In the laboratory, MoO2Cl2 shows a formation enthalpy of -169.8 kcal/mol. According to lab measurements, Ca3Si2O7 has a formation enthalpy of -946.7 kcal/mol. According to lab measurements, RbOH(H2O)2 (298 K) has a formation enthalpy of -250.8 kcal/mol. In the laboratory, MnS (298 K) shows a formation enthalpy of -48.2 kcal/mol. According to lab measurements, BaBr2 has a formation enthalpy of -172.4 kcal/mol. In the laboratory, ZnTe (F-43m, zincblende, 298 K) shows a formation enthalpy of -28.5 kcal/mol. In the laboratory, Bi2O3 shows a formation enthalpy of -137.8 kcal/mol. In the laboratory, Na3BiO4 (298 K) shows a formation enthalpy of -288 kcal/mol. In the laboratory, EuO shows a formation enthalpy of -141.3 kcal/mol. In the laboratory, CsHSe (298 K) shows a formation enthalpy of -36.7 kcal/mol. In the laboratory, YN (fcc, 298 K) shows a formation enthalpy of -71.5 kcal/mol. According to lab measurements, Na2HPO4 has a formation enthalpy of -417 kcal/mol. According to lab measurements, Al2O3 (R-3c, α, 298 K) has a formation enthalpy of -399.09 kcal/mol. According to lab measurements, Na2Sn (298 K) has a formation enthalpy of -12 kcal/mol. In the laboratory, Co(NH3)6I2 (298 K) shows a formation enthalpy of -189.9 kcal/mol. In the laboratory, Rb2Si2O5 (298 K) shows a formation enthalpy of -564.7 kcal/mol.